Measured properties

When HgO (cinnabar) is measured, the unit cell is a = 3.577 Å, c = 8.681 Å.

When Zr5Ti7O24 (ordered alpha-PbO2-type superstructure) is measured, the unit cell is a = 14.357 Å, b = 5.325 Å, c = 5.02 Å.

Researchers measured KFe3AlSi3O10(OH)2 (annite 1M, 298 K) and found that its unit cell is a = 5.391 Å, b = 9.35 Å, c = 10.313 Å.

Researchers measured Al4Si4O10(OH)8(H2O)4 (halloysite) and found that its unit cell is c = 10.1 Å.

Researchers measured Ni6S5 (orthorhombic, D2h17) and found that its unit cell is a = 11.22 Å, b = 16.56 Å, c = 3.27 Å.

Researchers measured Co2VO4 (Fd-3m, spinel) and found that its unit cell is a = 8.382 Å.

Researchers measured SrCeO3 (ceramic, orthorhombic perovskite, 298 K) and found that its unit cell is a = 6.126 Å, b = 8.574 Å, c = 6 Å.

Researchers measured Tl2O (R-3m, anti-CdI2 polytype, rhombohedral) and found that its unit cell is a = 3.516 Å, c = 37.84 Å.

When Cu3PbTeO7 (orthorhombic) is measured, the unit cell is a = 10.488 Å, b = 6.353 Å, c = 8.814 Å.

Researchers measured Pb2(TeO3)(SO4) (adanite, monoclinic) and found that its unit cell is b = 10.755 Å.

When ZrSiSe (tetragonal) is measured, the unit cell is a = 3.623 Å.

Researchers measured PbCr2Se4 (hexagonal) and found that its unit cell is c = 3.595 Å.

When UGeTe (tetragonal) is measured, the unit cell is a = 4.106 Å.

Researchers measured KCa4(BO3)3 and found that its unit cell is a = 10.635 Å, b = 11.517 Å, c = 6.519 Å.

Researchers measured BaTi6Cr2O16(H2O) (I4/m, redledgeite, natural sample) and found that its unit cell is a = 10.15 Å, c = 2.952 Å.

Researchers measured KFe11O17 (P63/mmc, β-alumina type, 298 K) and found that its unit cell is a = 5.932 Å, c = 23.73 Å.